Values from experiment

formula & method & Schottky barrier for electrons [eV] \\
\hline
GaAs ((110) face, n-type, air-exposed cleaved surface, after 370 C anneal, with Al, C-V) & experiment & 0.9 \\
Si (n-type Si, with OsSi1.8) & experiment & 0.85 \\
Si (n-type, with Cu) & experiment & 0.8 \\
Si (effective barrier, dopant-segregated interface after laser annealing, silicide contains some Pt, with NiSi) & experiment & 0.9 \\
Si (type-A epitaxial interface, with NiSi2) & experiment & 0.65 \\
Si ((100) face, n-type Si, polycrystalline metal, with PtSi) & experiment & 0.9 \\
GaAs ((100) face, 6.4e+16 carriers per cm³, n-type, electrodeposited Ru contact, unannealed, with Ru, 298 K) & experiment & 1.09 \\
Si ((111) face, n-type Si, polycrystalline metal, with RhSi) & experiment & 0.7 \\
GaAs ((100) face, n-type, 7 A Te interlayer, with Al) & experiment & 0.4 \\
SiC (F-43m, (001) face, 3C, laterally homogeneous, extrapolated to n=1, with Au) & experiment & 0.84 \\
Si (n-type, with Ni) & experiment & 0.66 \\
Si (lightly doped n-type, with Re) & experiment & 0.75 \\